As measured, Bi1.84Pb0.34Sr1.97Ca1.97Cu3.06O10 (ceramic, Bi-2223 (110 K phase), tetragonal, zero resistance, nominal starting composition, oxygen content not determined) is found to have a superconducting temperature of 107 K. As measured, Bi1.625Pb0.375Sr2Ca2Cu3O10 (ceramic, 2223, zero resistance, nominal composition, minor 2212 and 2201 phases) is found to have a superconducting temperature of 100 K. As measured, YBa2Cu3O7 (orthorhombic, Ortho I, maximum, oxygen deficiency x near 0) is found to have a superconducting temperature of 93 K. YRh4B4 (CeCo4B4 type) was studied experimentally, and its superconducting temperature equals 12 K. B4ErRh4 (P42/nmc, tP18 (B4CeCo4 type)) was studied experimentally, and its superconducting temperature equals 8.7 K. As measured, V3Sb (Pm-3n, A15, highest reported, composition may deviate from 3:1) is found to have a superconducting temperature of 0.8 K. Tl2Ba2CuO6 (Cmce, polycrystal, 2201, zero resistance, oxygen-variable, quenched in air from 860 C) was studied experimentally, and its superconducting temperature equals 70 K. Tl (α) was studied experimentally, and its superconducting temperature equals 2.4 K.